The gap is 4.1 eV for Al₂S₃ and 7.0 eV for Lu₃Al₅O₁₂.